Values from experiment

PbTe (p-type, band edge, L-point ellipsoid, longitudinal, 1.2 to 4.2 K) by measurement -> hole mass 0.31 m_e
GaAs (F-43m, zincblende, 298 K) by measurement -> hole mass 0.54 m_e
PbSe (curvature mass, multiple valence band maxima, transverse, 298 K) by measurement -> hole mass 0.047 m_e
Si (approximate, warped band, light holes) by measurement -> hole mass 0.16 m_e